Experimental results

## HgS (α, 298 K)
Lab-measured results
density: 8100 kg/m³

## WSi2
Lab-measured results
density: 9870 kg/m³